composition & method & density [g/cm³] \\
\hline
ZnGa2Se4 & experiment & 5.21 \\
Cu0.773Zn0.139Al0.088 (polycrystal, α, extruded bar, composition converted from weight percent, Zn as balance) & experiment & 8.13 \\